compound, source, piezoelectric coefficient e26 [C/m²]
"SiO2 (quartz, AT-cut, rotated plate axes)", experimental, 0.097